composition	cohesive energy (lab-measured) [kJ/mol]
Mg (enthalpy of atomization)	149
Cu (standard enthalpy of atomization, 298 K)	338
FeS	792
Se (standard enthalpy of atomization)	227
U (enthalpy of atomisation at 298 K, from standard state, 298 K)	527
Nb (enthalpy of formation of monatomic vapour)	724
W (standard enthalpy of atomisation from the element's standard state, not 0 K energy)	855
Si (Fd-3m, diamond, enthalpy of formation of monatomic gas)	454
Y (0 K)	420.5
K	89.6
Co (standard atomisation enthalpy at 298 K, 298 K)	428
Nb (enthalpy of atomization at 298 K, 298 K)	724